Experiments find that Al2O3 (573 K) has a linear thermal expansion coefficient of 8.3 10⁻⁶/K.

Experiment gives Re (polycrystal, 800 K) a linear thermal expansion coefficient of 6.7 10⁻⁶/K.

Experiments find that Nb (Im-3m, A2 (bcc), 273 to 373 K) has a linear thermal expansion coefficient of 7.31 10⁻⁶/K.

Experiment gives BeO (ceramic, 500 K) a linear thermal expansion coefficient of 8 10⁻⁶/K.